Values from experiment

## Ag (for Tl, 918 to 1073 K)
Experimental results
diffusion prefactor D0: 0.15 cm²/s

## Fe (Fm-3m, γ, fcc, for Cu)
Experimental results
diffusion prefactor D0: 4.2 cm²/s

## Ti (polycrystal, β, low-activation-energy term of two-exponential fit, for V, 1173 to 1813 K)
Experimental results
diffusion prefactor D0: 0.001 cm²/s

## Si (interstitial oxygen, for O)
Experimental results
diffusion prefactor D0: 0.13 cm²/s

## V (Im-3m, bcc, non-Arrhenius overall; paired with the lower of two activation energies, for V)
Experimental results
diffusion prefactor D0: 0.35 cm²/s

## InAs (for Cu, 615 to 1148 K)
Experimental results
diffusion prefactor D0: 0.0036 cm²/s

## Mo0.2Ni0.8 (polycrystal, for Ni, 1223 to 1573 K)
Experimental results
diffusion prefactor D0: 0.19 cm²/s

## Pb (for Pb)
Experimental results
diffusion prefactor D0: 1.2 cm²/s

## Ge (for Be, 993 to 1193 K)
Experimental results
diffusion prefactor D0: 0.5 cm²/s

## Fe (polycrystal, α, for W, 1028 to 1148 K)
Experimental results
diffusion prefactor D0: 0.29 cm²/s

## Cu0.785Ni0.215 (polycrystal, for Cu, 1133 to 1343 K)
Experimental results
diffusion prefactor D0: 1.9 cm²/s

## Ti (polycrystal, beta, low-energy term of two-exponential fit, for Ti, 1173 to 1813 K)
Experimental results
diffusion prefactor D0: 0.00036 cm²/s

## Ge (for Bi)
Experimental results
diffusion prefactor D0: 3 cm²/s

## InSb (for In)
Experimental results
diffusion prefactor D0: 1.76e+13 cm²/s

## Ti (α, for C)
Experimental results
diffusion prefactor D0: 5.1 cm²/s

## Pd0.94V0.06 (for T)
Experimental results
diffusion prefactor D0: 0.0028 cm²/s

## Nb (impurity diffusion, for O)
Experimental results
diffusion prefactor D0: 0.021 cm²/s

## Ni0.53Sb0.47 (γ, for Sb, along c, 1150 to 1373 K)
Experimental results
diffusion prefactor D0: 7.3 cm²/s

## InAs (F-43m, zinc blende, for Cd, 873 to 1173 K)
Experimental results
diffusion prefactor D0: 0.00044 cm²/s

## MgO (Fm-3m, rocksalt, doped with 800 ppm Sc, for Cr)
Experimental results
diffusion prefactor D0: 0.0032 cm²/s

## Au0.21Cu0.79 (interdiffusion, for Cu, 659 to 827 K)
Experimental results
diffusion prefactor D0: 6.1 cm²/s

## Fe0.9957Mn0.0043 (polycrystal, fcc, for Ni)
Experimental results
diffusion prefactor D0: 0.49 cm²/s

## MgO (for Ca, 1173 to 1973 K)
Experimental results
diffusion prefactor D0: 2.95e-05 cm²/s

## Fe (polycrystal, α, for Mn, 1073 to 1173 K)
Experimental results
diffusion prefactor D0: 0.35 cm²/s